Laboratory data

## MnBr2 (up-up-down-down order)
Lab-measured results
Néel temperature: 2 K

## EuTe
Lab-measured results
Néel temperature: 9.4 K

## ErCu4Al8
Lab-measured results
Néel temperature: 6 K

## MnS2
Lab-measured results
Néel temperature: 47.93 K

## NiPS3 (C2/m, approximate)
Lab-measured results
Néel temperature: 155 K

## UPt3 (long-range ordering)
Lab-measured results
Néel temperature: 0.02 K

## HoFe3(BO3)4 (P3121)
Lab-measured results
Néel temperature: 39 K

## U2RhIn8
Lab-measured results
Néel temperature: 117 K

## BaFe2As2 (approximate, given as about equal to the structural transition temperature)
Lab-measured results
Néel temperature: 140 K

## LuMn2Ge2
Lab-measured results
Néel temperature: 453 K

## CeRhGe3 (I4mm, BaNiSn3 type, highest of two magnetic transitions)
Lab-measured results
Néel temperature: 14.9 K

## CePt2In7 (I4/mmm)
Lab-measured results
Néel temperature: 5.3 K